Reported measurements

composition & method & unit cell \\
\hline
CaCO3(H2O)6 (ikaite) & experiment & a = 8.79 Å, b = 8.31 Å, c = 11.02 Å \\
Nd6MnSi2S14 & experiment & a = 10.12 Å, c = 5.69 Å \\
I (orthorhombic) & experiment & a = 7.18 Å \\
Fe (Fm-3m, γ (fcc)) & experiment & a = 3.65 Å \\
Ca3(NH4)2(P2O7)2(H2O)6 & experiment & a = 7.67 Å, b = 11.51 Å, c = 11 Å \\
MgC2 (tI6) & experiment & a = 5.55 Å \\
TiAl (P4/mmm, face-centred tetragonal setting, doubled cell) & experiment & a = 4.004 Å \\
PbZrO3 (orthorhombic phase II, 298 K) & experiment & a = 5.888 Å, b = 11.758 Å, c = 8.222 Å \\